Measured properties

- Mn0.985CoGe1.015 (P63/mmc, powder, Ni2In type, 298 K): unit cell (experimental) a = 4.084 Å, c = 5.322 Å
- Al2O3 (Fd-3m, γ, spinel): unit cell (experimental) a = 7.9 Å
- CoBr2 (P-3m1, CdI2 type): unit cell (experimental) c = 6.12 Å
- Li2S2O6(H2O)2 (orthorhombic): unit cell (experimental) a = 10.15 Å, b = 10.43 Å, c = 5.99 Å